Measured properties

- GeO2 (P42/mnm, rutile, to orthorhombic CaCl2-type structure, second-order ferroelastic): transition pressure (measured) 26.7 GPa
- RhAs3 (Im-3, skutterudite, onset of irreversible isosymmetric self-insertion of pnicogen into voids): transition pressure (measured) 35 GPa